As measured, GdVO4 (I41/amd, zircon, Nd-doped) is found to have a density of 5.47 g/cm³. As measured, S (Fddd, orthorhombic S8, X-ray density, 200 K) is found to have a density of 2.075 g/cm³. Bi0.95Dy0.05FeO3 (ceramic, rhombohedral perovskite, X-ray density, nominal composition) was studied experimentally, and its density equals 8.36 g/cm³. As measured, K2Se is found to have a density of 2.3 g/cm³.